Measured properties

- RbSmGeSe4 (orthorhombic): band gap (experimental) 2.2 eV